Values from experiment

Cu3AsS4 (at 464 nm, enargite, natural mineral, As partly replaced by Sb, greatest principal value) was studied experimentally, and its reflectance equals 30 %.
As measured, Pb4Bi6S13 (at 700 nm, cannizzarite, R2, higher of two polarisations, natural mineral) is found to have a reflectance of 49 %.
Bi2S3 (Pnma, bismuthinite, red light, least principal value) was studied experimentally, and its reflectance equals 40 %.
Co (at 700 nm, polished surface, 293 K) was studied experimentally, and its reflectance equals 64 %.
FeTiO3 (R-3, at 546 nm, ilmenite, in the basal plane) was studied experimentally, and its reflectance equals 19 %.
Pt (film, at 58.4 nm, opaque film) was studied experimentally, and its reflectance equals 19 %.
As measured, Cu2Se (at 640 nm, berzelianite, cubic, natural mineral) is found to have a reflectance of 19 %.
Cu12Sb4S13 (I-43m, at 400 nm, tetrahedrite, natural mineral, polished section) was studied experimentally, and its reflectance equals 30 %.
As measured, Sb2Te3 (R-3m, at 400 nm, tellurantimony, R2, polished section, natural mineral) is found to have a reflectance of 57 %.
As measured, Ag (film, at 1611 nm) is found to have a reflectance of 100 %.
Au (film, at 650 nm, freshly evaporated mirror coating, normal incidence) was studied experimentally, and its reflectance equals 96 %.
FeSe2 (Pnnm, at 580 nm, ferroselite, R1, lower of two polarisations) was studied experimentally, and its reflectance equals 47 %.
As measured, Bi4S3 (R-3m, at 640 nm, ikunolite, R1, polished section, natural mineral with some Se) is found to have a reflectance of 45 %.
As measured, Pd6.5Ag0.5Pb4 (P3121, at 650 nm, norilskite, Re' (partly extraordinary), natural mineral) is found to have a reflectance of 56 %.
As measured, PtAs2 (Pa-3, at 640 nm, sperrylite) is found to have a reflectance of 54 %.
As measured, FeS2 (Pa-3, at 400 nm, pyrite) is found to have a reflectance of 38 %.
Au2.89Ag0.29Hg1.99 (P63/mmc, at 656 nm, weishanite) was studied experimentally, and its reflectance equals 69 %.
Cu3AsS4 (I-42m, at 640 nm, tetragonal, R1 of anisotropic section) was studied experimentally, and its reflectance equals 28 %.
As measured, Ag4Pd3Te4 (at 580 nm, sopcheite, R2 of anisotropic polished section) is found to have a reflectance of 43 %.
GaAs (at 514 nm) was studied experimentally, and its reflectance equals 39 %.